| compound | elastic constant C33 [GPa], lab-measured |
|---|---|
| ZnO (P63mc, wurtzite, 298 K) | 209.5 |